| formula | resistivity [μΩ cm], measured |
|---|---|
| VB2 (hexagonal) | 16 |
| Sc0.32Er0.68As (film, 200 A thick epitaxial film, 298 K) | 50 |
| Mg (electrical conductivity) | 4.55 |
| K (polycrystal, 200 K) | 4.26 |
| Zr3Al2 (293 K) | 85 |
| Pd0.953Ru0.047 (formula converted from nominal weight percent) | 24.2 |
| ZrN (ceramic, sintered body, 293 K) | 14 |
| Ta | 12.5 |
| Np (α, 433 K) | 120.7 |
| C (polycrystal, graphite, approximate, 298 K) | 910 |
| Cr (electrical conductivity, 1673 K) | 105 |
| Zr (hcp) | 42.4 |
| V (300 K) | 20.3 |
| FeNb4Se8 (layered crystal, 298 K) | 290 |
| NiSi (293 K) | 20.2 |
| Y (in the basal plane) | 71.6 |